B2O (P3, ceramic, trigonal, diamond-type, sintered, 92.5% dense) | experimental | Vickers hardness 40.5 GPa
Al6Si2O13 (ceramic, mullite, HV30, hot-pressed at 1600 C) | experimental | Vickers hardness 8.3 GPa
Cr | experimental | Vickers hardness 1.06 GPa
MoSi2 | experimental | Vickers hardness 9 GPa
B (crystalline boron) | experimental | Vickers hardness 46.9 GPa
VC0.84 (ordered V6C5 domains 0.3 um, cooled at 225 K/s) | experimental | Vickers hardness 25 GPa
Bi0.5Sb1.5Te3 (polycrystal, ball milled, spark plasma sintered, grain size about 63 um) | experimental | Vickers hardness 0.57 GPa
ZrB2 | experimental | Vickers hardness 22.54 GPa